Values from experiment

| compound | isomer shift [mm/s], measured |
|---|---|
| Fe3O4 (powder, magnetite, relative to alpha-Fe; A (tetrahedral) site; slightly oxidized, about Fe2.94O4, for Fe, 298 K) | 0.28 |
| CsF (relative to BaAl4, corrected for zero-point motion, for Cs, 4.2 K) | -0.28 |
| FeN0.102 (Fm-3m, austenite, vs alpha-Fe at room temperature; Fe with one nearest N and N in second shell (ordered-model fit), for Fe) | 0.09 |
| TbCo2Fe2B (2c site, relative to alpha-Fe, for Fe, 85 K) | -0.007 |
| Fe2(PO4)O (Pnma, α, Fe(II) site, relative to α-iron, for Fe, 295 K) | 1.1 |
| KSbClF3 (relative to InSb, for Sb) | -5 |
| EuSi (relative to Sm2O3, 151Eu 21.6 keV, for Eu, 4.2 K) | -11 |